Measured properties

Researchers measured Al2O3 (film, plasma oxidation) and found that its static permittivity is 8.

When (NH4)2SO4 (at 100 kHz, along a, 123 K) is measured, the static permittivity is 8.

Researchers measured CaCuP2O7 (ceramic, at microwave frequency) and found that its static permittivity is 7.33.

Researchers measured K0.5Bi0.5TiO3 (ceramic, tetragonal perovskite, at 100 kHz, unpoled, 2 mol% MnO2 added, 94.8% dense, 298 K) and found that its static permittivity is 512.

Researchers measured Ba2Ti9O20 (ceramic, microwave frequency, approximate) and found that its static permittivity is 40.

When Si3N4 (amorphous, film, at 1 MHz, laser CVD film, hydrogenated, 5 at.% O, 4 at.% C) is measured, the static permittivity is 7.1.

Researchers measured La0.7Ca0.3Mg0.35Ti0.65O3 (ceramic, at 6.3 GHz) and found that its static permittivity is 37.2.

When In0.53Ga0.47As is measured, the static permittivity is 13.5.

Researchers measured Mg1.93Ca0.07SiO4 (ceramic, at microwave frequency) and found that its static permittivity is 6.87.

Researchers measured PbMg0.2233Nb0.4467Ti0.33O3 (clamped, domain-engineered multidomain, (001) cut, along a, 298 K) and found that its static permittivity is 1434.

Researchers measured RbH2PO4 (clamped, along a) and found that its static permittivity is 42.

Researchers measured Bi0.47Na0.47Ba0.06TiO3 (ceramic, poled, eps33 at constant stress) and found that its static permittivity is 580.

When AlN (film, below 1 MHz, 200 eV nitrogen ion-beam deposited) is measured, the static permittivity is 9.01.

Researchers measured BeO (ceramic, 99.8% purity) and found that its static permittivity is 7.4.

Researchers measured LiF (Fm-3m, NaCl type) and found that its static permittivity is 9.2.

Researchers measured SmScO3 (amorphous, film, thin film on Si) and found that its static permittivity is 29.